Measured properties

According to lab measurements, CuIn0.75Ga0.25Se2 (film, flash evaporated, before annealing) has an optical gap of 1.17 eV.
According to lab measurements, TiO1.985N0.015 (I41/amd, film, anatase, sputtered) has an optical gap of 3.16 eV.